Reported measurements

| compound | breakdown field [MV/cm], measured |
|---|---|
| SiC (4H) | 3.2 |
| Ta2O5 (film, anodized and sputtered) | 6 |
| SiC (F-43m, 3C, donor density 3e16 cm-3, 298 K) | 1.4 |
| Al2O3 (sapphire) | 4 |
| SiO2 (amorphous, film, LPCVD from SiCl2H2 + N2O at 900 C, contains Cl) | 10 |
| SiO2 (amorphous, film, thermal oxide, density 2.23) | 5.5 |
| SiO2 (amorphous, fused quartz, 298 K) | 0.16 |
| Ta2O5 (film, anodic 2200 A film, evaporated Au counterelectrode, onset of current increase) | 4.12 |